Values from experiment

Measurements on AuCu3 (polycrystal, for Co, 923 to 1173 K) yield a diffusion prefactor D0 of 0.042 cm²/s.
Measurements on Si (for C, 1343 to 1673 K) yield a diffusion prefactor D0 of 0.33 cm²/s.
Measurements on KBr (high-temperature intrinsic term of two-exponential fit, thermal annealing, for Na, 573 to 883 K) yield a diffusion prefactor D0 of 7.3 cm²/s.
By experiment, one obtains for Al0.555Ni0.445 (for Co, 1323 to 1623 K) a diffusion prefactor D0 of 0.0072 cm²/s.